Values from experiment

compound & method & melting point [°C] \\
\hline
Hg3TeCl4 (incongruent) & experiment & 312 \\
SbI3 (rhombohedral) & experiment & 168 \\